Table 8. Bandgap of some solids
Material	Eg (eV)
Tl₂GeS₃	2.3
BaCdGeS₄	2.58